PbFe12O19
Band gap: 2.3 eV

PbO (tetragonal)
Band gap: 1.9 eV